Experimental results

formula, source, bond length [Å]
"P4N4F8 (cyclic tetramer, for P-F)", experimental, 1.5
"W (bcc, for W-W, 298 K)", experimental, 2.7